Experiment gives Li2SO4(H2O) a piezoelectric coefficient d34 of -2.1 pC/N.

Experiment gives Li2SO4(H2O) (left crystal, Y parallel b, Z parallel c) a piezoelectric coefficient d34 of -1.03 pC/N.